## As2O3 (arsenolite (cubic), 298 K)
Lab-measured results
density: 3.9 g/cm³

## Se (amorphous, red amorphous powder)
Lab-measured results
density: 4.2 g/cm³

## BaCl2(H2O)2
Lab-measured results
density: 3.1 g/cm³

## CoCO3 (spherocobaltite)
Lab-measured results
density: 4.1 g/cm³

## Y2(SO4)3 (R-3, β, rhombohedral)
Lab-measured results
density: 2.8 g/cm³

## ZnGa2S4 (structure assignment uncertain)
Lab-measured results
density: 3.8 g/cm³

## GeAsSe (Pnna, X-ray density)
Lab-measured results
density: 5 g/cm³

## InSb (600 K)
Lab-measured results
density: 5.7 g/cm³

## NaI (cubic, Tl-doped)
Lab-measured results
density: 3.7 g/cm³

## Mg2(PO4)F (P21/c, wagnerite, natural mineral, minor Fe and Ca for Mg; specific gravity)
Lab-measured results
density: 3.2 g/cm³

## Al2SiO5 (P-1, kyanite, specific gravity of mineral)
Lab-measured results
density: 3.6 g/cm³

## Sr(ClO4)2 (298 K)
Lab-measured results
density: 3 g/cm³

## FeWO4 (ferberite, given as specific gravity)
Lab-measured results
density: 7.5 g/cm³

## Cu2Cl(OH)3 (Pnma, atacamite)
Lab-measured results
density: 3.8 g/cm³

## U (Im-3m, γ, bcc, 1173 K)
Lab-measured results
density: 18 g/cm³

## AgMnO4 (298 K)
Lab-measured results
density: 4.5 g/cm³

## (H3O)Fe(SO4)2
Lab-measured results
density: 2.5 g/cm³

## NH4BF4 (Pnma)
Lab-measured results
density: 1.9 g/cm³

## Ag4.8Hg1.6GeSe6 (γ, orthorhombic, calculated from X-ray cell)
Lab-measured results
density: 7.2 g/cm³

## TiB
Lab-measured results
density: 4.6 g/cm³

## SiO2 (α-quartz, synthetic crystal)
Lab-measured results
density: 2.6 g/cm³

## RaSe
Lab-measured results
density: 6.4 g/cm³

## Rh3Ge4 (tetragonal)
Lab-measured results
density: 8.5 g/cm³

## (NH4)2SO4 (Pnma, mascagnite, calculated from X-ray cell)
Lab-measured results
density: 1.8 g/cm³